Experimental results

Experiments find that Fe (Fm-3m, polycrystal, γ, for Be) has a diffusion prefactor D0 of 0.1 cm²/s.
Experiment gives Ni (Fm-3m, fcc, for Ni) a diffusion prefactor D0 of 2 cm²/s.